Experimental results

composition	nanoindentation hardness (experimental) [GPa]
AlN (P63mc, film, wurtzite, sputtered, coarse cauliflower-like film, minor cubic AlN, higher deposition temperature)	6.2
TiN (film, PVD coating, 2.5 mN maximum load, 298 K)	40
Ta2O5 (amorphous, film, ALD film on soda-lime glass)	6.7
Cr0.35Mo0.65N (film, magnetron sputtered, before sulfurizing, 298 K)	28.55
Ta (296.4 K)	1.58
SiO2 (amorphous, film, RF sputtered at 1.33 Pa on float glass, high process pressure softens film)	2.2
Si ((111) face, at 100 uN load, near-surface)	11.7
Si (N-doped Czochralski wafer, annealed denuded zone, Berkovitch tip, 0.4 mN load)	11.5
C (polycrystal, diamond, CVD diamond, 600 um thick, polished)	77.6
Ta (film, β)	18
TiN (film, 1.0 um ion-beam-assisted film on high-speed steel, 20 g load)	20
TaON (film, 1500 nm sputtered coating on stainless steel, nominal composition)	13.3
Si ((111) face, virgin, 7 nm indentation depth, 100 uN load)	11.7
TiN (Fm-3m, film, NaCl type, vacuum-arc coating, 1.5 kV pulsed bias, compressively stressed)	32.1
TiN (film, HiPIMS sputtered, density 5.27 g/cm3, compressive stress 1.76 GPa)	30.3
AlN (film, hexagonal (hcp-AlN), HiPIMS film sputtered at 5 mTorr, on substrate, 298 K)	14.93
MoS2 (film, layer made by duplex sulfurizing treatment)	1.6
Ti0.70Cr0.30N (film, vacuum-arc coating, 1.5 kV pulsed bias)	28.6
C (amorphous, film, cathodic arc carbon, pulsed bias, highest value, over 50% sp3)	45
Au (film, (100) face, 858 nm single-crystal film on NaCl, depth 10% of thickness)	1.07
Al2O3 (film, ALD film on Si grown at 300 °C, at about 10 nm displacement, 298 K)	10.5
ZrC (ceramic, 98% dense)	25.2
Si	11.8
GaN (P63mc, wurtzite, 300 K)	10.8
SiO2 (amorphous, film, PECVD film on Si, 298 K)	8.8
CrN (film, sputtered coating)	22
SiC (polycrystal, β, matrix of SiC/SiC fiber composite, approximate)	38
Ti2AlC (film, annealed magnetron-sputtered multilayer, fine-grained)	10.2
Fe (film, as-deposited sputtered 500 nm film, approximate)	13
SiO2 (amorphous, fused silica, peak load 8926 uN)	9.7
Al2O3 (amorphous, film, approximate, at about 160 nm indentation depth, strong indentation size effect, sputtered film, 298 K)	6
Ce0.45Nd0.45Fe3.5Co0.5Sb12 (Im-3, skutterudite, p-type)	5.6